Measured properties

- CsAl(SO4)2(H2O)12 (at 589 nm): refractive index (experimental) 1.45
- ZrO2 (mid-visible, 500-550 nm, bulk): refractive index (experimental) 2.2